When SrRuO3 (orthorhombic) is measured, the unit cell is a = 5.537 Å, c = 5.573 Å. When V2N (hexagonal, V-rich limit) is measured, the unit cell is a = 2.837 Å, c = 4.542 Å. Researchers measured AgCd2InSe4 (P63mc, wurtzite) and found that its unit cell is a = 4.277 Å, c = 6.988 Å. When BaNiO3 (hexagonal) is measured, the unit cell is c = 4.83 Å. Researchers measured O (α, solid oxygen, below -243.3 C) and found that its unit cell is a = 5.403 Å, b = 3.429 Å, c = 5.086 Å. Researchers measured W (Fm-3m, film, γ (fcc, A1), 298 K) and found that its unit cell is a = 4.13 Å. Researchers measured Nb74.5Sn25.5 (Pm-3n, polycrystal, β-W structure (A15), hot-pressed and annealed; nominal composition inferred from lattice parameter, 298 K) and found that its unit cell is a = 5.291 Å. When Rb2SbCl6 (Fm-3m, K2PtCl6 type) is measured, the unit cell is a = 10.18 Å. Researchers measured UO2F2 (R-3m) and found that its unit cell is a = 4.201 Å, c = 15.669 Å. When PdCu (Pm-3m, skaergaardite, cubic) is measured, the unit cell is a = 3.001 Å. Researchers measured GdAlO3 (orthorhombic, Pnma setting) and found that its unit cell is a = 5.305 Å, b = 7.448 Å, c = 5.254 Å. When BaCo0.2Zn0.2Ti0.4Fe11.2O19 (P63/mmc, polycrystal, M-type hexaferrite (magnetoplumbite)) is measured, the unit cell is a = 5.875 Å, c = 23.233 Å. When NH4Cl (Pm-3m, B2 (CsCl type), phase stable below 457 K) is measured, the unit cell is a = 3.86 Å. Researchers measured Ba(Y0.67U0.33)O3 (Fm-3m, (NH4)3FeF6 structure, ordered perovskite) and found that its unit cell is a = 8.7 Å. When ErOsB2 (orthorhombic LuRuB2 type) is measured, the unit cell is a = 5.834 Å, b = 5.274 Å, c = 6.341 Å. When Sm0.80Eu0.20S is measured, the unit cell is a = 5.97 Å. When Al4.05Si1.52Fe0.43O9.76 (powder, mullite, 10.3 wt% Fe2O3, formula from wt% analysis) is measured, the unit cell is a = 7.574 Å, b = 7.726 Å, c = 2.9 Å. When C (graphite) is measured, the unit cell is a = 2.47 Å. Researchers measured Fe7S8 (pyrrhotite, monoclinic) and found that its unit cell is a = 11.9 Å, b = 6.865 Å. Researchers measured YFe10.6V1.4 (I4/mmm, ThMn12 type) and found that its unit cell is a = 8.487 Å, c = 4.769 Å. Researchers measured Cr7C3 (trigonal) and found that its unit cell is a = 13.98 Å, c = 4.53 Å. When Ag5SbS4 (stephanite, 298 K) is measured, the unit cell is a = 7.837 Å, b = 12.467 Å, c = 8.538 Å. When Sr2Nd8Si6O26 (apatite) is measured, the unit cell is a = 9.57 Å, c = 7.09 Å. Researchers measured GdC2 (I4/mmm, CaC2 type, tetragonal) and found that its unit cell is a = 3.71 Å, c = 6.275 Å. When TaTe4 (P4cc, tetragonal, subcell; true cell has tripled c) is measured, the unit cell is c = 6.812 Å. When TlF (orthorhombic) is measured, the unit cell is a = 5.185 Å, b = 6.098 Å, c = 5.492 Å. When Cs2AgScCl6 (Fm-3m, elpasolite (cubic K2NaAlF6 type)) is measured, the unit cell is a = 10.452 Å. Researchers measured Fe2O3 (γ) and found that its unit cell is a = 8.337 Å. When V2O5 is measured, the unit cell is a = 11.48 Å, b = 4.36 Å, c = 3.55 Å. When Zn(OH)1.5F0.5 (CdI2 type) is measured, the unit cell is a = 3.19 Å, c = 4.65 Å. Researchers measured Cu0.891In0.109 (α) and found that its unit cell is a = 3.716 Å. When YbFeCoO4 (R-3m, (1,1)-type) is measured, the unit cell is c = 25.2 Å.